| compound | refractive index, lab-measured |
|---|---|
| SiO2 (at 508 nm, α-quartz, in the basal plane) | 1.5482 |
| MgSiO3 (at 589 nm, enstatite, middle principal value) | 1.663 |
| CaCO3 (Pnma, at 589 nm, aragonite, least principal value) | 1.529 |
| K (film, at 404.7 nm, evaporated) | 0.105 |
| LiNbO3 (at 1060 nm, along c) | 2.154 |
| CsI (at 500 nm, 297 K) | 1.8064 |
| Mg(OH)2 (at 589 nm, middle principal value) | 1.566 |
| Ca2Al1.5Mn1.5(SiO4)3OH (at 589 nm, piemontite, middle principal value) | 1.773 |
| CaTiSiO5 (at 589 nm, sphene, mean of highest and lowest indices) | 1.95 |
| As8S9 (P2/c, at 589 nm, alacranite, greatest principal value) | 2.52 |
| VSi2 (P6222, at 619.9 nm, C40, along c) | 3.683 |
| MgAl2O4 (spinel, infrared material) | 1.6 |